Reported measurements

Ca1.7Mg0.3SiO4 (at 589 nm, least principal value) by measurement -> refractive index 1.711
Ag3SbS3 (R3c, pyrargyrite, along c) by measurement -> refractive index 2.881
SrS2O6(H2O)4 (at 492 nm, rhombohedral, along c) by measurement -> refractive index 1.531
ZnCl2 (at 589 nm, uniaxial, single value) by measurement -> refractive index 1.687
NaNH2SO3 (at 589 nm, middle principal value) by measurement -> refractive index 1.498
CsH2AsO4 (at 347 nm, in the basal plane, 293 K) by measurement -> refractive index 1.6
HIO3 (at 640 nm, α, greatest principal value, 293 K) by measurement -> refractive index 1.9854
Rb2Mg(SO4)2(H2O)6 (at 656.3 nm, monoclinic Tutton's salt, greatest principal value) by measurement -> refractive index 1.4759
YAlO3 (Pnma, at 1079.6 nm, orthorhombic, least principal value) by measurement -> refractive index 1.929
S (at 589 nm, optically biaxial crystal, middle principal value) by measurement -> refractive index 2.0383
BAsO4 (at 589 nm, tetragonal, least principal value) by measurement -> refractive index 1.681
NaNO3 (at 589.3 nm, along c, 293 K) by measurement -> refractive index 1.3369
SiO2 (at 589 nm, tridymite, middle principal value) by measurement -> refractive index 1.476
Cu3AsS4 (Pmn21, enargite, middle principal value) by measurement -> refractive index 3.089
As2O3 (at 589 nm, claudetite, least principal value) by measurement -> refractive index 1.87
CaMg0.931Ti0.069Al0.137Si1.863O6 (at 589 nm, clinopyroxene, greatest principal value) by measurement -> refractive index 1.711
BeO (at 589 nm, bromellite, along c) by measurement -> refractive index 1.733
LiInSe2 (at 650 nm, as-grown crystal, n_Y, middle principal value) by measurement -> refractive index 2.4331
YLiF4 (I41/a, at 1053 nm, tetragonal, in the basal plane) by measurement -> refractive index 1.448
W (at 488 nm) by measurement -> refractive index 3.35
BaSO4 (at 589 nm, barite, mean refractive index of birefringent crystal) by measurement -> refractive index 1.64
LiNbO3 (at 1440 nm, in the basal plane) by measurement -> refractive index 2.2151
NaCaAlF6(H2O) (at 589 nm, thomsenolite, least principal value) by measurement -> refractive index 1.407
CaF2 (Fm-3m, at 10000 nm, fluorite, approximate value) by measurement -> refractive index 1.3
GaAs (at 1370 nm) by measurement -> refractive index 3.3965
Ge (film, infrared, 1.8-20 um region) by measurement -> refractive index 4
KAu(CN)2 (R-3, at 589 nm, along c) by measurement -> refractive index 1.6943
KAlSi3O8 (P-1, at 589 nm, microcline, greatest principal value) by measurement -> refractive index 1.53
FePO4(H2O)2 (at 589 nm, phosphosiderite, mean index) by measurement -> refractive index 1.72
ZnS (Ag-activated) by measurement -> refractive index 2.356
NaAlSi2O6(H2O) (at 589 nm, analcite) by measurement -> refractive index 1.487
Na2SO3 (at 589 nm, hexagonal, along c) by measurement -> refractive index 1.515